Measured properties

Mn3Ag0.2Co0.8N (Pm-3m, polycrystal, antiperovskite, negative expansion near magnetic transition, 290 to 310 K) by measurement -> linear thermal expansion coefficient -1.89 10⁻⁶/K
Ce2S3 by measurement -> linear thermal expansion coefficient 12.7 10⁻⁶/K
Au (273 to 373 K) by measurement -> linear thermal expansion coefficient 14.59 10⁻⁶/K
Ho5Co6Sn18 (I41/acd, polycrystal, Tb5Rh6Sn18 type, along c, 298 to 753 K) by measurement -> linear thermal expansion coefficient 13.9 10⁻⁶/K